Measured properties

Task: give the experimental result for Zn(OH)2 (288 to 298 K).
Answer: density 3.05 g/cm³